{"formula": "Li", "source": "measured", "heat capacity [J/(mol K)]": 25.07}
{"formula": "TiBr2 (298 K)", "source": "measured", "heat capacity [J/(mol K)]": 78.7}
{"formula": "RbCl", "source": "measured", "heat capacity [J/(mol K)]": 52}
{"formula": "S (α)", "source": "measured", "heat capacity [J/(mol K)]": 22.8}
{"formula": "PbO (291 K)", "source": "measured", "heat capacity [J/(mol K)]": 47.6}
{"formula": "Sr (fcc, 298 K)", "source": "measured", "heat capacity [J/(mol K)]": 26.84}
{"formula": "Zn (298 K)", "source": "measured", "heat capacity [J/(mol K)]": 25.67}
{"formula": "Sc (hcp, 293 K)", "source": "measured", "heat capacity [J/(mol K)]": 25.3}
{"formula": "Sn24P19.6I8 (clathrate, 300 K)", "source": "measured", "heat capacity [J/(mol K)]": 1295}
{"formula": "CuFeS2 (chalcopyrite, 321 K)", "source": "measured", "heat capacity [J/(mol K)]": 99.2}
{"formula": "S (rhombic, room temperature or 0-100 C mean)", "source": "measured", "heat capacity [J/(mol K)]": 23.6}
{"formula": "Ca2SiO4 (β, 298.16 K)", "source": "measured", "heat capacity [J/(mol K)]": 128.7}
{"formula": "PbTiO3 (macedonite, 298.15 K)", "source": "measured", "heat capacity [J/(mol K)]": 104.4}
{"formula": "Bi (R-3m, 298.15 K)", "source": "measured", "heat capacity [J/(mol K)]": 25.55}
{"formula": "Pt (at about 50 C, 323 K)", "source": "measured", "heat capacity [J/(mol K)]": 26.1}
{"formula": "(Ca2SiO4)6(H2O)7 (298 K)", "source": "measured", "heat capacity [J/(mol K)]": 989}
{"formula": "Cs2Se (298.15 K)", "source": "measured", "heat capacity [J/(mol K)]": 76}
{"formula": "SrCO3 (298 K)", "source": "measured", "heat capacity [J/(mol K)]": 84.3}
{"formula": "NaF (fcc, 298 K)", "source": "measured", "heat capacity [J/(mol K)]": 46.9}
{"formula": "CaCl2(H2O)6 (solid)", "source": "measured", "heat capacity [J/(mol K)]": 321}
{"formula": "MgSiO3 (perovskite, 298 K)", "source": "measured", "heat capacity [J/(mol K)]": 79.8}
{"formula": "ThO2 (thorianite, 293 K)", "source": "measured", "heat capacity [J/(mol K)]": 60.6}
{"formula": "Mg (P63/mmc, hcp, 293 K)", "source": "measured", "heat capacity [J/(mol K)]": 24.79}
{"formula": "Gd (near Curie point, in field of 200 kA/m)", "source": "measured", "heat capacity [J/(mol K)]": 50.3}